Measured properties

compound, source, piezoelectric coefficient d33 [pC/N]
"(Na0.5Bi0.5)0.95Ba0.05TiO3 (R3m, rhombohedral perovskite, along [001])", lab-measured, 280
"Na0.445Bi0.445Ba0.11TiO3 (film, effective, at 5 V dc, spin coated on platinized Si, leaky film)", lab-measured, 29
"K0.472625Na0.472625Li0.04975Ba0.005Sb0.04975Nb0.94525Ti0.005O3 (ceramic, perovskite)", lab-measured, 209
"BaTiO3 (ceramic, commercial piezoceramic grade, possibly modified)", lab-measured, 135
"BaTiO3 (ceramic, poled, parallel to polarization)", lab-measured, 140
LiNbO3 (periodically poled), lab-measured, 13
"CdS (P63mc, wurtzite)", lab-measured, 10
"Pb(Mn0.0133Nb0.0267Zr0.4992Ti0.4608)O3 (ceramic, sintered at 1200-1225 C)", lab-measured, 320
"BaTiO3 (P4mm, tetragonal perovskite, along [001], 298 K)", lab-measured, 90
"BaTiO3 (ceramic, from oxalate co-precipitated powder, 298 K)", lab-measured, 260
"MoSSe (monolayer, Janus, hexagonal, Janus monolayer on graphite, out-of-plane)", lab-measured, 0.1
PbNb2O6 (ceramic), lab-measured, 93
Pb(Ni0.173In0.07Zr0.034Ti0.306Nb0.417)O3, lab-measured, 1200